In the laboratory, CdCO3 (otavite, along a, 293 to 593 K) shows a linear thermal expansion coefficient of -5.6 10⁻⁶/K.